Values from experiment

Measurements on YbB6 (Pm-3m, CaB6 type) yield a unit cell of a = 4.14 Å.
Measurements on Sr2IrO4 (I41/acd, polycrystal, 298 K) yield a unit cell of a = 5.5 Å, c = 25.81 Å.
Measurements on LuFe4Al8 (I4/mmm, CeMn4Al8 type) yield a unit cell of a = 8.69 Å, c = 4.98 Å.
By experiment, one obtains for K2Nb5O9 (P4/mmm) a unit cell of a = 4.14 Å, c = 12.1 Å.
Measurements on Ag2F (P-3m1, CdI2 type) yield a unit cell of a = 3 Å, c = 5.73 Å.
Measurements on WOCl4 (I4, body-centered tetragonal) yield a unit cell of a = 8.48 Å, c = 3.99 Å.
Measurements on BaCO3 (witherite, aragonite type) yield a unit cell of a = 6.43 Å, b = 8.9 Å, c = 5.31 Å.
By experiment, one obtains for Pb3Sc2WO9 (Fm-3m, powder, perovskite, B-site ordered, doubled perovskite cell; temperature not stated (20 K or 290 K)) a unit cell of a = 8.14 Å.
By experiment, one obtains for Y (Im-3m, bcc, high-temperature form, above 1495 C) a unit cell of a = 4.11 Å.
By experiment, one obtains for Ti (β, cubic) a unit cell of a = 3.33 Å.
By experiment, one obtains for Y0.5La0.5Ba2Cu3O7 a unit cell of a = 3.86 Å, b = 3.88 Å, c = 11.69 Å.
By experiment, one obtains for CdEu (Pm-3m, CsCl type, 298 K) a unit cell of a = 3.95 Å.
Measurements on UPd2Sn yield a unit cell of a = 9.98 Å, b = 4.59 Å, c = 6.89 Å.
By experiment, one obtains for LaNi5 (P6/mmm, CaCu5 type) a unit cell of a = 5.02 Å, c = 3.99 Å.
By experiment, one obtains for Rb0.53Co(Fe(CN)6)0.8(H2O)3.4 (powder, face-centered cubic Prussian blue type) a unit cell of a = 9.96 Å.
Measurements on U (orthorhombic, 298 K) yield a unit cell of a = 2.85 Å, b = 5.87 Å, c = 4.95 Å.